Table 1. Forbidden gap of some solids
Material	Eg (eV)
copper indium sulfide	1.53
copper aluminum telluride	2.06